{"formula": "La1.8Sr0.2CuO4 (K2NiF4 type, tetragonal)", "source": "experimental", "unit cell": "a = 3.78 Å, c = 13.23 Å"}
{"formula": "ZrO2 (tetragonal, pseudo-cubic fluorite-type cell)", "source": "experimental", "unit cell": "a = 5.1 Å, c = 5.3 Å"}
{"formula": "TeMo5O16 (monoclinic, approximate value)", "source": "experimental", "unit cell": "a = 10 Å, b = 14.43 Å, c = 8.16 Å"}
{"formula": "Rb2Sn2S8 (β, orthorhombic)", "source": "experimental", "unit cell": "a = 9.987 Å, b = 19.635 Å, c = 13.747 Å"}
{"formula": "Na2MnF6 (powder, hexagonal)", "source": "experimental", "unit cell": "a = 9.03 Å, c = 5.15 Å"}
{"formula": "GdMnO3 (orthorhombic, Pnma setting)", "source": "experimental", "unit cell": "a = 5.866 Å, b = 7.431 Å, c = 5.318 Å"}
{"formula": "EuEr2Te4 (rhombohedral EuEr2Te4 type)", "source": "experimental", "unit cell": "a = 7.71 Å, c = 11.87 Å"}
{"formula": "YCo2 (Fd-3m)", "source": "experimental", "unit cell": "a = 7.231 Å"}